As measured, AlKHP3O10 is found to have a unit cell of a = 11.62 Å, b = 4.91 Å, c = 8.61 Å.